Laboratory data

## HfNi2Sn (Fm-3m, Heusler)
Measured results
Debye temperature: 280 K

## Mo (Debye fit near T/theta = 0.3, calorimetric)
Measured results
Debye temperature: 375 K

## C (Fd-3m, diamond, from low-temperature heat capacity, calorimetric)
Measured results
Debye temperature: 2230 K

## PbTe (from elastic constants extrapolated to 0 K, elastic)
Measured results
Debye temperature: 176.7 K

## AgBr (at T about half the Debye temperature, calorimetric)
Measured results
Debye temperature: 140 K

## Rb (calorimetric)
Measured results
Debye temperature: 59 K

## Ba8Ni6Ge40 (clathrate, calorimetric)
Measured results
Debye temperature: 307 K

## Tl (calorimetric, 16.08 K)
Measured results
Debye temperature: 90 K

## Mg1.8Fe0.2SiO4 (Pnma, olivine, elastic, 600 K)
Measured results
Debye temperature: 713 K

## Pd (zero-temperature value, extrapolated from 4 K, elastic)
Measured results
Debye temperature: 275.92 K

## Zn (P63/mmc, hcp, from elastic data, elastic)
Measured results
Debye temperature: 307 K

## Al (from low-temperature specific heat, calorimetric)
Measured results
Debye temperature: 428 K